By experiment, one obtains for Be (film, γ, quench-condensed from vapour, amorphous or microcrystalline) a superconducting temperature of 9.5 K.
Measurements on Be (amorphous, film, vapor-quenched film) yield a superconducting temperature of 8 K.
By experiment, one obtains for Pb (zero magnetic field) a superconducting temperature of 7.22 K.
Measurements on Mo2GaC (MAX phase) yield a superconducting temperature of 4 K.
By experiment, one obtains for La0.6Rh4P12 (Im-3, filled skutterudite) a superconducting temperature of 17 K.
By experiment, one obtains for YBa2Cu3O7 (orthorhombic 1-2-3, nominal O7-y, annealed in oxygen flow) a superconducting temperature of 90 K.
Measurements on Nb (bcc) yield a superconducting temperature of 9.22 K.
Measurements on Li0.3Ti1.1S2 (Ti3S4 type, hexagonal, approximate value) yield a superconducting temperature of 13 K.
By experiment, one obtains for Bi2Sr2CaCu2O8 (nominal parent formula) a superconducting temperature of 85 K.
Measurements on Ba2Sr2Cu4O8 (film, onset, epitaxial on SrTiO3, unspecified excess oxygen) yield a superconducting temperature of 70 K.
By experiment, one obtains for Ti0.4V0.5Ta0.1 (polycrystal, β, as-cast) a superconducting temperature of 6.7 K.
Measurements on Ti (bulk) yield a superconducting temperature of 0.42 K.
Measurements on La1.92Sr0.08CuO4 yield a superconducting temperature of 24 K.
By experiment, one obtains for La1.9Sr0.1CuO4 (ceramic, K2NiF4 type, resistive midpoint, oxygen content not fixed) a superconducting temperature of 26 K.
Measurements on CaLaBaCu2.85Fe0.15O7 yield a superconducting temperature of 40 K.
By experiment, one obtains for Y0.2Nd0.2Sm0.2Eu0.2Yb0.2Ba2Cu3O6.85 (ceramic, orthorhombic, onset of transition) a superconducting temperature of 91.2 K.
By experiment, one obtains for GeIrLa (LaPtSi type, tI12) a superconducting temperature of 1.64 K.
Measurements on Mo3Tc7 yield a superconducting temperature of 15.8 K.
Measurements on YBa1.6Sr0.4Cu4O8 (Y-124, 20% Sr on Ba site, oxygen content nominal (8-y)) yield a superconducting temperature of 88 K.
By experiment, one obtains for C8KHg (synthesized from graphite with KHg2) a superconducting temperature of 1.7 K.
By experiment, one obtains for Nb5Ga3 (tetragonal) a superconducting temperature of 1.35 K.
By experiment, one obtains for In (zero field, SRD1000 reference sample) a superconducting temperature of 3.4 K.
By experiment, one obtains for Nb25Mo10Re35Ru20Rh10 (I-43m, α-Mn type) a superconducting temperature of 5.1 K.
By experiment, one obtains for V1.4Nb1.4Mo0.2Al0.5Ga0.5 (Pm-3n, A15) a superconducting temperature of 10.2 K.
By experiment, one obtains for La2C3 (I-43d, powder, prepared from LaC1.52 feed) a superconducting temperature of 12 K.
By experiment, one obtains for K2.75Ba0.25C60 (Ba content approximate) a superconducting temperature of 15 K.
Measurements on HgBa2Ca2Cu3O8 (Hg1223, with unspecified excess oxygen delta) yield a superconducting temperature of 133 K.
Measurements on HgBa2CuO4 (Hg1201, as synthesized, oxygen content variable) yield a superconducting temperature of 94 K.
By experiment, one obtains for MoC a superconducting temperature of 9.2 K.
Measurements on Ir2Ga9 yield a superconducting temperature of 2.2 K.
Measurements on Hf11Mo22Nb34Sc11Ti11Zr11 (Im-3m) yield a superconducting temperature of 4.4 K.
Measurements on Ge13Lu3Ru4 (cP40 (Pr3Rh2Sn13 type)) yield a superconducting temperature of 2.3 K.